Values from experiment

Experiment gives Ba0.773Ca0.227TiO3 (perovskite) a unit cell of a = 3.962 Å, c = 3.999 Å. Experiments find that ErH2 (fcc) has a unit cell of a = 5.123 Å. Experiments find that KNbO3 (orthorhombic, 298 K) has a unit cell of a = 5.695 Å. Experiments find that K2LiBi(NO2)6 (J2_1 or related structure) has a unit cell of a = 10.54 Å. Experiment gives Al2Si4O10(OH)2 (powder, pyrophyllite 2M, natural sample) a unit cell of a = 5.172 Å, b = 8.958 Å, c = 18.676 Å. Experiment gives SmOF (α, cubic fluorite-like) a unit cell of a = 5.519 Å. Experiment gives Al2CuLi (T1, hexagonal) a unit cell of a = 4.96 Å, c = 9.35 Å. Experiment gives K2Pt(OH)6 (R-3, Na2Sn(OH)6 type) a unit cell of a = 6.41 Å. Experiments find that Al2OC (P63mc, wurtzite type) has a unit cell of a = 3.19 Å, c = 5.09 Å. Experiments find that AlSiTe3 (hexagonal) has a unit cell of a = 6.834 Å, c = 6.995 Å. Experiment gives Pt2(NH3)4(OH)2(NO3)2 a unit cell of a = 6.763 Å, b = 7.89 Å, c = 7.256 Å. Experiment gives RbSm2Fe4As4O2 (I4/mmm, 12442) a unit cell of a = 3.921 Å, c = 31.381 Å. Experiments find that Ho6Ni20P13 (P63/m, Zr6Ni20P13 type) has a unit cell of a = 12.677 Å, c = 3.73 Å. Experiments find that SmCo8.23Mn3.77 (I4/mmm, ThMn12 type) has a unit cell of a = 8.473 Å, c = 4.746 Å. Experiment gives CaB2O(OH)6(H2O)2 (pentahydroborite) a unit cell of a = 7.845 Å, b = 6.525 Å, c = 8.124 Å. Experiments find that NaNbS2 (P63/mmc) has a unit cell of a = 3.336 Å, c = 14.52 Å.